The gap of CaPd2Bi2 is 0 eV, as it is metallic. Take the gap of CuBiS2 to be approximately 1.65 eV. The gap of AgBi2 is 0 eV, as it is metallic. Bi2Te3 is known to have a gap of about 0.15 eV.